{"formula": "ThO2 (apparent (Richardson) work function)", "source": "experimental", "work function [eV]": 2.67}
{"formula": "Mo ((100) face, bcc)", "source": "experimental", "work function [eV]": 4.53}
{"formula": "Gd2O3 (thermionic)", "source": "experimental", "work function [eV]": 2.1}
{"formula": "Rh (carefully out-gassed surface)", "source": "experimental", "work function [eV]": 4.58}
{"formula": "MnTe (film)", "source": "experimental", "work function [eV]": 5.14}
{"formula": "Li (Im-3m, film, (110) face, bcc, deposited on W(110), face not verified)", "source": "experimental", "work function [eV]": 3.06}
{"formula": "Si", "source": "experimental", "work function [eV]": 4.5}
{"formula": "LaB6 ((211) face, clean, bulk B/La = 6.09, 298 K)", "source": "experimental", "work function [eV]": 3.05}
{"formula": "Si ((001) face, clean 2x1 reconstructed surface, doping below 1e18 cm-3)", "source": "experimental", "work function [eV]": 4.8}
{"formula": "Mo (mean of several measurements)", "source": "experimental", "work function [eV]": 4.24}
{"formula": "Dy2O3 (film, coating on metal, extrapolated to 0 K from linear high-temperature fit)", "source": "experimental", "work function [eV]": 2.1}
{"formula": "BN (effective thermionic, coating on W, 2000 K)", "source": "experimental", "work function [eV]": 4}
{"formula": "Ta (Richardson constant A = 60 A/cm2/K2)", "source": "experimental", "work function [eV]": 4.07}
{"formula": "Eu", "source": "experimental", "work function [eV]": 2.5}
{"formula": "ThO2 (thermionic)", "source": "experimental", "work function [eV]": 2.6}
{"formula": "Ti (typical literature value)", "source": "experimental", "work function [eV]": 4.3}